According to lab measurements, CaCu(AsO4)(OH) (at 589 nm, conichalcite, natural sample from Guchab, greatest principal value) has a refractive index of 1.815.
According to lab measurements, Al2.25Si0.75O4.875 (Pbam, at 589 nm, mullite (3:2), greatest principal value) has a refractive index of 1.654.